Laboratory data

composition	second-harmonic coefficient (lab-measured) [pm/V]
InSb (at 1058 nm, cubic, d14)	520
Ag3SbS3 (at 10600 nm, pyrargyrite, d22)	9.2
MgBaF4 (at 1064 nm, d15, relative to d11 of SiO2)	0.021
ZnGeP2 (I-42d, chalcopyrite, d36)	75
LiGaO2 (at 1064 nm, d31, relative to quartz d11)	-0.07
LiNbO3 (at 1064 nm, d31)	-4.3
CdSe (at 10600 nm, hexagonal, 6mm, d31)	-18
ZnGeP2 (at 10600 nm, d14)	69
ZnS (P63mc, at 1058 nm, α, d33)	11
KNbO3 (at 1060 nm, d33)	-20
CuCl (at 10600 nm, cubic, d14)	4.2
CsTiOAsO4 (at 1320 nm, d31)	1.1
LiNbO3 (at 1064 nm, d33, absolute value, 5 mol% MgO-doped)	25
LiB3O5 (d32, magnitude, sign undetermined)	0.85
YCa4O(BO3)3 (at 1064.2 nm, d32)	2
RbTiOPO4 (at 1064 nm, d32, absolute value)	4.1
LiNbO3 (R3c, d33)	-27
BaTiO3 (at 1064.2 nm, tetragonal, d15)	19
Ag3SbS3 (R3c, at 10600 nm, pyrargyrite, d31)	7.8
GaAs (cubic, d14)	94
ZnSe (at 1300 nm, d14)	30
LiIO3 (at 1064 nm, d14)	0.31
CuCl (F-43m, at 1064 nm, zincblende, d14)	-6.1
LiGaS2 (d24)	5.2